Values from experiment

Measurements on Co (α) yield a stacking-fault energy of 0.025 J/m². Measurements on NiCoCrFe (Fm-3m, powder, fcc) yield a stacking-fault energy of 0.0253 J/m². By experiment, one obtains for InP a stacking-fault energy of 0.02 J/m². By experiment, one obtains for Cu0.95Al0.05 (intrinsic fault, 298 K) a stacking-fault energy of 0.02 J/m². Measurements on Al2O3 ((11-20) face, sapphire, fault vector 1/3<10-10>) yield a stacking-fault energy of 0.15 J/m². By experiment, one obtains for GaN (P63mc, wurtzite, basal-plane intrinsic I2 fault) a stacking-fault energy of 0.02 J/m². By experiment, one obtains for Ni (Fm-3m, fcc, 300 K) a stacking-fault energy of 0.13 J/m². Measurements on Fe (Fm-3m, γ) yield a stacking-fault energy of 0.075 J/m².